Reported measurements

Task: give the experimental result for Bi1.6Cr0.16Ti2O6.64 (Fd-3m, powder, pyrochlore).
Answer: unit cell a = 10.349 Å